Measured properties

formula, source, refractive index
"FeSi2 (film, at 590.4 nm, defect CsCl, metallic phase, epitaxial on Si)", measured, 3.321
"BeFe2Al6O12 (at 589 nm, pehrmanite, single value)", measured, 1.79
"LiSrAlF6 (P-31c, lightly Cr-doped, along c)", measured, 1.407
V (at 476.9 nm), measured, 1.89
"Na2HPO4(H2O)7 (at 589 nm, anisotropic crystal)", measured, 1.4424
"NaNO2 (at 588.9 nm, least principal value)", measured, 1.3455
"(NH4)2MnF5 (at 589 nm, greatest principal value)", measured, 1.5
"K2NaFe(CN)6 (at 589 nm, greatest principal value)", measured, 1.591
Si (at 8000 nm), measured, 3.41
"Ca(B(OH)4)2(H2O)2 (P2/c, at 589 nm, hexahydroborite, greatest principal value)", measured, 1.51
"BaAl2Si2O8 (P21/c, at 589 nm, paracelsian, greatest principal value)", measured, 1.5869
"Ba2NaNb5O15 (at 632.8 nm, orthorhombic, middle principal value, 298 K)", measured, 2.3205